Reported measurements

By experiment, one obtains for Co(NH3)6Cl2 (for Co) an effective paramagnetic moment of 5.3 μB.
By experiment, one obtains for CsMg0.99Co0.01Cl3 (fit above 25 K, for Co, in the basal plane) an effective paramagnetic moment of 5.8 μB.
By experiment, one obtains for EuPt2 (for Eu) an effective paramagnetic moment of 7.9 μB.
By experiment, one obtains for Fe6W6C (η-carbide type, for Fe) an effective paramagnetic moment of 1.5 μB.
By experiment, one obtains for VO2 (fit above the 350 K transition, corrected for 3% V2O3 impurity, for V, 362 to 680 K) an effective paramagnetic moment of 2.1 μB.
Measurements on CrSi (for Cr) yield an effective paramagnetic moment of 3.01 μB.
By experiment, one obtains for NdAlO3 (Curie-Weiss fit, 80 to 300 K, for Nd) an effective paramagnetic moment of 3.62 μB.
Measurements on Mn3Zn0.5Co0.5N (Pm-3m, polycrystal, antiperovskite, for Mn) yield an effective paramagnetic moment of 2.76 μB.